Laboratory data

Ag2GeTe3 (thermal gap, transport) by measurement -> band gap 0.25 eV
SiC (F-43m, 3C, indirect, wavelength modulated absorption, 2 K) by measurement -> band gap 2.42 eV